Values from experiment

## Mo2S3 (congruent)
Measured results
melting point: 2080 K

## NbCl5 (polycrystal)
Measured results
melting point: 478.9 K